Measured properties

formula	linear thermal expansion coefficient (experimental) [10⁻⁶/K]
Ru (along a, 293 K)	5.7
BeO (ceramic, 99.5% pure, about 95% dense, 298 to 773 K)	7.2
Mo0.66Re0.34 (50 wt% Re, well-annealed, provisional values, 800 K)	6.6
ZrB2 (298 to 773 K)	5.69
Al (99.99% purity, 283 to 333 K)	22.06
Al2O3 (ceramic, mean coefficient, 293 to 1273 K)	9
Ga2O3 (β, along c, 300 K)	4.2
AlN (ceramic, hot-pressed, 2% porosity, 298 to 1273 K)	5.64